composition & method & electron mobility [cm²/(V s)] \\
\hline
GaAs (resistivity 0.2 ohm cm, 300 K) & experiment & 8500 \\
In0.53Ga0.47As (film, heavily Fe-doped LPE layer on InP, approximate, Hall, 300 K) & experiment & 6000 \\
ZnO (film, 3.9e+20 carriers per cm³, undoped, ALD film grown with UV irradiation) & experiment & 20 \\
SiC (P63mc, 2.5e+17 carriers per cm³, 6H, n-type, sublimation grown, Hall, 293 K) & experiment & 120 \\
In2O3 (film, 1.8e+20 carriers per cm³, H-doped, 1.9-6.3 at.%, Hall) & experiment & 130 \\
SiC (4H, donor density 1e16 cm-3, along c, 300 K) & experiment & 800 \\
Cd2SnO4 (film, approximate, spray-pyrolysed film annealed in vacuum at 300 C, Hall) & experiment & 30 \\
CdSe (intrinsic, low impurity concentration, 500 K) & experiment & 350 \\